Laboratory data

According to lab measurements, Nb (polycrystal, 298 K) has a thermal conductivity of 43 W/(m K).
According to lab measurements, V (300 K) has a thermal conductivity of 30.6 W/(m K).
In the laboratory, Cr (solid at melting point, 2148 K) shows a thermal conductivity of 45 W/(m K).
According to lab measurements, Cu (76 K) has a thermal conductivity of 660 W/(m K).